According to lab measurements, Ge (with Ni) has a Schottky barrier for electrons of 0.45 eV.

According to lab measurements, Ga2O3 ((-201) face, β, W/Au contact, thermionic emission assumed, with W, 298 K) has a Schottky barrier for electrons of 0.97 eV.

In the laboratory, ZnO (film, (11-20) face, 1e+17 carriers per cm³, n-type, MOCVD-grown, with Ag) shows a Schottky barrier for electrons of 0.9 eV.

In the laboratory, SiC (film, 6H, low-doped n-type, with Ni2Si) shows a Schottky barrier for electrons of 1.3 eV.

In the laboratory, Si ((100) face, with CoSi2) shows a Schottky barrier for electrons of 0.64 eV.

In the laboratory, Si (with Al) shows a Schottky barrier for electrons of 0.6 eV.

In the laboratory, Si (n-type, contact annealed at 650 C, with Al) shows a Schottky barrier for electrons of 0.81 eV.

In the laboratory, SiC (P63mc, (0001) face, 6H, n-type, Si-face, as-deposited contact, with Pt) shows a Schottky barrier for electrons of 1.02 eV.

In the laboratory, SiC ((0001) face, 6H, n-type, not corrected for image-force lowering, with Ti) shows a Schottky barrier for electrons of 0.98 eV.

In the laboratory, ZnO (in vacuum, with Ag) shows a Schottky barrier for electrons of 0.68 eV.

According to lab measurements, GaAs (n-type, HCl:H2O cleaned, contact annealed at 350 C, with Cr) has a Schottky barrier for electrons of 0.76 eV.

According to lab measurements, GaN ((0001) face, n-type, not corrected for image-force lowering, with Ni) has a Schottky barrier for electrons of 0.97 eV.